The accepted value for the band gap of Sn2SbSe2I3 is 1.22 eV. Hg3S2I2 is known to have a band gap of 2.25 eV.